composition & method & monoclinic angle β [°] \\
\hline
Na2Co3(OH)2(VO4)2 & experiment & 104.07 \\
Na2CO3 (monoclinic) & experiment & 101.35 \\
Na3Au(S2O3)2(H2O)2 & experiment & 98.75 \\
Ca(UO2)2(SiO3)2(OH)2(H2O)5 (beta-uranophane) & experiment & 91 \\
Al2Si4O10(OH)2 (pyrophyllite, 2M1 mica type, monoclinic) & experiment & 99.92 \\
Dy5S7 (monoclinic) & experiment & 104.85 \\
K2TcN(S2CO)2(H2O)2 (P21/n setting) & experiment & 90.94 \\
Ca(UO2)2(BO3)2 & experiment & 97 \\
TlMnF4(H2O) (C2/c setting, 298 K) & experiment & 103.66 \\
Mn2Au5 (Mn2Au5 type (mC14)) & experiment & 97.56 \\
SrB3O4(OH)3(H2O) (colemanite type) & experiment & 108.53 \\
(UO2)(SO4)(H2O)3.5 (monoclinic C2/c) & experiment & 110.8 \\
Hg3S2UCl6 & experiment & 91.339 \\
Ba3BiIr2O9 (6H, monoclinic, low-temperature phase) & experiment & 91.934 \\
H6CaFe(MoO4)4(PO4)(H2O)6 (melkovite) & experiment & 94.5 \\
AgBi3S5 (pavonite) & experiment & 94.5 \\